Values from experiment

| formula | surface energy [J/m²], lab-measured |
|---|---|
| CaF2 ((111) face, low temperature) | 0.45 |
| BaF2 | 0.28 |
| CaCO3 (R-3c, (10-11) face, calcite, cleavage rhombohedron plane) | 0.23 |
| NaCl ((001) face, extrapolated to 0 K, 0 K) | 0.3 |
| CaCO3 ((101) face, low temperature) | 0.23 |
| LiF (fracture surface energy, in liquid nitrogen, 77 K) | 0.4 |
| GaAs ((110) face) | 0.73 |
| BaF2 ((111) face, cleaved and tested in liquid nitrogen, average of scattered values, 77 K) | 0.28 |